formula & method & melting point [°C] \\
\hline
Cu3As & experiment & 835 \\
Ta (Im-3m, bcc) & experiment & 3027 \\
MnO (Fm-3m, manganosite) & experiment & 1840 \\
YBr3 & experiment & 913 \\
K4CaSi6O15 & experiment & 959 \\
Fe (commercial purity, approximate) & experiment & 1540 \\
Mg2Al4Si5O18 & experiment & 1471 \\
P (yellow) & experiment & 44.2 \\
S (orthorhombic) & experiment & 112.8 \\
ReB2 & experiment & 2400 \\
Ni (commercial purity, approximate) & experiment & 1440 \\
Se (monoclinic) & experiment & 144 \\
Ca5Al6O14 & experiment & 1458 \\
Cr4Al9 (incongruent) & experiment & 1170 \\
Na2HAsO4(H2O)12 (monoclinic) & experiment & 28 \\
CaWO4 (scheelite) & experiment & 1576 \\
AlI3(H2O)6 & experiment & 185 \\
Mg & experiment & 648.5 \\
RbH3(SeO3)2 & experiment & 57.1 \\
Cs3InCl6 (β) & experiment & 632 \\
FeAs & experiment & 1020 \\
V3B2 & experiment & 2066 \\
Bi2Sr2CaCu2O8 (Bi(2212), incongruent (peritectic), in air) & experiment & 880 \\
Zn2SiO4 & experiment & 1509 \\
W (α) & experiment & 3410 \\
SnCl2(H2O)2 & experiment & 40.5 \\
KSr2Br5 & experiment & 572 \\
MgAl2O4 (Fd-3m, spinel) & experiment & 2130 \\
Na2Te (Fm-3m, CaF2 type) & experiment & 953 \\
As4O6 (cubic) & experiment & 278 \\
Al2O3 (sapphire, Ti-doped laser crystal) & experiment & 2050 \\
ThC2 & experiment & 2656 \\